Measured properties

formula & method & zone-centre LO phonon [cm⁻¹] \\
\hline
ZnSe (approximate, undoped, 298 K) & experiment & 250 \\
GaAs (approximate, laser-mixed contact sample, 298 K) & experiment & 293 \\
Al0.15Ga0.85N (film, A1, strained on GaN, along c) & experiment & 762 \\
CdS (hexagonal, A1, along c, 298 K) & experiment & 307 \\
AlN (298 K) & experiment & 894 \\
Al0.18Ga0.82As (AlAs-like mode) & experiment & 372 \\
Zn0.96Mn0.04Te (approximate value, 1.6 K) & experiment & 215 \\
CdS (A1 and E1 not separated, 80 K) & experiment & 305 \\